Values from experiment

compound, source, Néel temperature [K]
CsNiCl3, measured, 4.5
Ni2SiO4 (olivine), measured, 29.15
FeF2, measured, 78.377
Eu (first-order transition), measured, 89.5
Ca0.4Pr0.6MnO3 (ceramic), measured, 160
"Fe(OH)3 (Immm, bernalite, approximate; weakly ferromagnetic)", measured, 427
"LaMnO3 (orthorhombic perovskite, A-type, approximate)", measured, 140
CoO (CoO(I)), measured, 288
"BiFeO3 (R3c, perovskite, R3c)", measured, 673
UOSe (approximate), measured, 90
Ce3Pd20Ge6, measured, 0.75
DyAlO3, measured, 3.4
Cr1.56Fe0.44O3, measured, 146
Tb (helical order), measured, 230.2
CaFeO3 (helical spin structure), measured, 125
CePdAl, measured, 2.77
"Sr2IrO4 (canted antiferromagnet, weak ferromagnetism)", measured, 240
"ErAlO3 (Pnma, orthorhombic)", measured, 0.6
TbAgSn, measured, 33
"Pb2Sr2PrCu3O8 (Pr sublattice ordering, approximate)", measured, 5.8
UN, measured, 53.1
"NiS (P63/mmc, NiAs type, first-order transition, metastable phase)", measured, 264
GdBa2Cu3O7 (Gd moment ordering), measured, 2.24
"Dy (α, hexagonal)", measured, 178